The energy gap of GaP0.5As0.5 is around 2.03 eV.

Ga2O3 (β) is a wide-gap material whose energy gap is around 4.85 eV.